LaRhSi2 is a metal, with no energy gap. K2La2Ti3O10 is a wide-gap material with an energy gap of 3.6 eV.